Experimental results

Task: give the experimental result for Nb2Be17 (mean, 80-2700 F, 300 to 1755 K).
Answer: linear thermal expansion coefficient 16 10⁻⁶/K

Task: give the experimental result for Ho (along c, 600 K).
Answer: linear thermal expansion coefficient 18 10⁻⁶/K

Task: give the experimental result for CrO2 (P42/mnm, rutile, in the basal plane, 643 K).
Answer: linear thermal expansion coefficient 14 10⁻⁶/K

Task: give the experimental result for Au (Fm-3m, cubic close packed, 298 to 1273 K).
Answer: linear thermal expansion coefficient 17 10⁻⁶/K

Q: What linear thermal expansion coefficient has been measured for Pu (Fddd, γ)?
A: 35 10⁻⁶/K.

Q: What linear thermal expansion coefficient has been measured for Al2O3 (in the basal plane, 400 K)?
A: 5.8 10⁻⁶/K.

Q: What linear thermal expansion coefficient has been measured for LiB3O5 (smoothed by quadratic fit in temperature, along b, 273 K)?
A: 34 10⁻⁶/K.

Q: What linear thermal expansion coefficient has been measured for LaB6 (mean from 293 K to the range 773-1073 K)?
A: 6.4 10⁻⁶/K.

Q: What linear thermal expansion coefficient has been measured for Ni (Fm-3m, fcc, 298 K)?
A: 13 10⁻⁶/K.

Task: give the experimental result for UO2 (Fm-3m, fluorite, 673 to 1073 K).
Answer: linear thermal expansion coefficient 11 10⁻⁶/K

Task: give the experimental result for Y3Fe5O12 (polycrystal, garnet, 298 K).
Answer: linear thermal expansion coefficient 8.3 10⁻⁶/K

Task: give the experimental result for Gd2O3 (mean over a temperature range).
Answer: linear thermal expansion coefficient 10 10⁻⁶/K

Task: give the experimental result for Al2O3 (ceramic, hot pressed, 273 to 1273 K).
Answer: linear thermal expansion coefficient 9 10⁻⁶/K

Q: What linear thermal expansion coefficient has been measured for WC (773 K)?
A: 4.7 10⁻⁶/K.

Task: give the experimental result for Be (1000 K).
Answer: linear thermal expansion coefficient 21 10⁻⁶/K

Task: give the experimental result for Al (Fm-3m, fcc, 293 to 873 K).
Answer: linear thermal expansion coefficient 28 10⁻⁶/K